composition & method & heat of adsorption [kJ/mol] \\
\hline
SiO2 (silicalite (MFI), microporous pure-silica zeolite, zero loading, for CH4) & experiment & 21 \\
Pt ((111) face, molecular chemisorption, approximate, for CO) & experiment & 135 \\
SiO2 (second-law, tracer amounts, for SnCl4) & experiment & 54 \\
Al2O3 (powder, transition alumina (γ and δ,θ), zero coverage, CO species A on tetrahedral Al sites, IR band near 2205 cm-1, for CO) & experiment & 58 \\
Cr2O3 ((001) face, approximate average of several data, for H2O) & experiment & 90 \\
C (powder, graphite, cyclohexane on graphitized carbon black, zero-coverage limit, for C6H12, 293 to 353 K) & experiment & 32 \\
W (film, initial heat, for O2, 300 K) & experiment & 815 \\
Ti (polycrystal, low coverage, for CO, 298 K) & experiment & 640 \\
Ni ((110) face, for CO) & experiment & 126 \\